Measured properties

When NaNO2 (order-disorder transition) is measured, the ferroelectric Curie temperature is 163 °C.

When (KNbO3)0.19(LiNbO3)0.227(BaNb2O6)0.583 (tetragonal tungsten bronze) is measured, the ferroelectric Curie temperature is 493 °C.

Researchers measured LiNbO3 (approximate, near-congruent composition) and found that its ferroelectric Curie temperature is 1140 °C.

When K4Fe(CN)6(H2O)3 (monoclinic) is measured, the ferroelectric Curie temperature is -24.5 °C.

When GeTe (rhombohedral to cubic NaCl-type transition) is measured, the ferroelectric Curie temperature is 400 °C.

When Pb(Mg0.3333Nb0.6667)0.67Ti0.33O3 is measured, the ferroelectric Curie temperature is 145 °C.

When Ba1.6Na1.4Li0.4Nb5O15 (tetragonal tungsten bronze, approximate) is measured, the ferroelectric Curie temperature is 560 °C.

When BaZr0.05Ti0.95O3 (cubic-tetragonal transition, at 1 kHz) is measured, the ferroelectric Curie temperature is 110 °C.

Researchers measured Pb0.90Sr0.10Zr0.53Ti0.47O3 (ceramic) and found that its ferroelectric Curie temperature is 290 °C.

When Ba0.99Dy0.01Ti0.99Sc0.01O3 (ceramic) is measured, the ferroelectric Curie temperature is 102 °C.

When BaTiO3 (perovskite, tetragonal 4mm) is measured, the ferroelectric Curie temperature is 120 °C.

Researchers measured Ca2B6O11(H2O)5 (colemanite, depends on purity) and found that its ferroelectric Curie temperature is -7 °C.